Laboratory data

As measured, CuTlS2 (298 K) is found to have a formation enthalpy of -93.6 kJ/mol.

Ba(IO3)2 (298 K) was studied experimentally, and its formation enthalpy equals -997.5 kJ/mol.

As measured, In2O3 (298 K) is found to have a formation enthalpy of -926.4 kJ/mol.

As measured, MgI2 (trigonal) is found to have a formation enthalpy of -364 kJ/mol.

NH4HCO3 (298 K) was studied experimentally, and its formation enthalpy equals -849.4 kJ/mol.

As measured, SnO (romarchite) is found to have a formation enthalpy of -285.8 kJ/mol.

As measured, Ca(VO3)2 (298 K) is found to have a formation enthalpy of -2329.3 kJ/mol.

FeS2 (Pnnm, marcasite, 298.15 K) was studied experimentally, and its formation enthalpy equals -169.5 kJ/mol.

As measured, UOFOH (298.15 K) is found to have a formation enthalpy of -1426.7 kJ/mol.

PbS (298 K) was studied experimentally, and its formation enthalpy equals -94.13 kJ/mol.

Na2B4O7 (298.15 K) was studied experimentally, and its formation enthalpy equals -3276.7 kJ/mol.

Na4V2O7 (hexagonal, 298 K) was studied experimentally, and its formation enthalpy equals -2919 kJ/mol.

As measured, LiI(H2O)3 (P63/mmc, H4_18 type, 298 K) is found to have a formation enthalpy of -1192 kJ/mol.

InF3 was studied experimentally, and its formation enthalpy equals -1189 kJ/mol.

MgSe was studied experimentally, and its formation enthalpy equals -272.9 kJ/mol.

Nb2C (hexagonal, 298 K) was studied experimentally, and its formation enthalpy equals -186.2 kJ/mol.

Na2S (298 K) was studied experimentally, and its formation enthalpy equals -373.2 kJ/mol.

As measured, Ag5Hg8 is found to have a formation enthalpy of -16 kJ/mol.

NpCl3 (298 K) was studied experimentally, and its formation enthalpy equals -904.3 kJ/mol.

As measured, NaNO3 (298 K) is found to have a formation enthalpy of -467.9 kJ/mol.

As measured, K2Cr2O7 is found to have a formation enthalpy of -2015 kJ/mol.

NaCrO2 (298 K) was studied experimentally, and its formation enthalpy equals -875.3 kJ/mol.

BrF2TaF6 was studied experimentally, and its formation enthalpy equals -2251 kJ/mol.

As measured, Ni2Si (298 K) is found to have a formation enthalpy of -144 kJ/mol.